Values from experiment

Experiments find that KMgCl3(H2O)6 (carnallite, incongruent, to sylvite and solution) has a melting point of 168 °C.
Experiment gives H2O (ice I, triple point with liquid and vapour) a melting point of 0.01 °C.
Experiment gives NaNiF3 a melting point of 1040 °C.
Experiments find that Sn (β body-centered tetragonal) has a melting point of 232 °C.